Measurements on NaCdSbS3 (monoclinic) yield a monoclinic angle β of 103.5 °.
Measurements on Sr2CrSbO6 (double perovskite) yield a monoclinic angle β of 89.98 °.
By experiment, one obtains for CuNa3P3O10(H2O)12 a monoclinic angle β of 90.03 °.
By experiment, one obtains for Na1.50Ca8.25Al6O18 (monoclinic) a monoclinic angle β of 90.1 °.
Measurements on SrSiO3 (monoclinic) yield a monoclinic angle β of 111.51 °.
By experiment, one obtains for Ni48Mn39In9Si4 (polycrystal, 10M monoclinic martensite, ribbon annealed at 1173 K, 298 K) a monoclinic angle β of 89.08 °.
By experiment, one obtains for Ag2Te (hessite) a monoclinic angle β of 123.33 °.
Measurements on Gd2Cl3 yield a monoclinic angle β of 117.6 °.
By experiment, one obtains for CsAuCl4 (monoclinic) a monoclinic angle β of 115.65 °.
By experiment, one obtains for Cu1.12Ag0.81Pb0.27Bi5.35S9 (makovickyite) a monoclinic angle β of 99.5 °.
Measurements on Ag4Pb4Sb12S24 (andorite IV (quatrandorite), monoclinic, alternative axis setting) yield a monoclinic angle β of 90 °.
Measurements on InTaO4 yield a monoclinic angle β of 91.35 °.
Measurements on Pr2(SO4)3(H2O)8 (cell setting with a:b:c = 2.986:1:1.99) yield a monoclinic angle β of 118 °.
Measurements on SrSn(PO4)2 (298 K) yield a monoclinic angle β of 115.82 °.
Measurements on SnF2 (monoclinic) yield a monoclinic angle β of 109.1 °.
By experiment, one obtains for VP2 (As2Nb (Ge2Os) type) a monoclinic angle β of 119.26 °.